According to lab measurements, CaAl2Si2O8 (at 589 nm, anorthite, approximate value) has a birefringence of 0.013.

According to lab measurements, NaNO3 (R-3c, at 589 nm, nitratite, calcite type) has a birefringence of 0.25.

In the laboratory, BeAl2O4 (at 589 nm, chrysoberyl) shows a birefringence of 0.008.

In the laboratory, Ca2B5SiO9(OH)5 (at 589 nm, howlite) shows a birefringence of 0.02.

In the laboratory, Al2O3 (R-3c, at 589 nm, corundum) shows a birefringence of 0.009.

In the laboratory, MgAl3BSiO9 (at 589 nm, grandidierite) shows a birefringence of 0.033.

According to lab measurements, CaCO3 (R-3c, calcite, representative value for natural mineral) has a birefringence of 0.17.

In the laboratory, Al2Si4O10(OH)2 (at 589 nm, pyrophyllite, gamma minus alpha) shows a birefringence of 0.05.

In the laboratory, MgF2 (at 589 nm, sellaite) shows a birefringence of 0.012.

According to lab measurements, Be2SiO4 (phenakite) has a birefringence of 0.02.

In the laboratory, Be3Al2Si6O18 (beryl, synthetic emerald) shows a birefringence of 0.003.

In the laboratory, Ca5(SiO4)2(CO3) (at 589 nm, spurrite) shows a birefringence of 0.039.